Measured properties

Task: give the experimental result for NH4CuSO3 (R-3m, hexagonal).
Answer: unit cell a = 5.429 Å, c = 23.166 Å